[lab-measured] AgBr (indirect exciton): exciton binding energy = 28 meV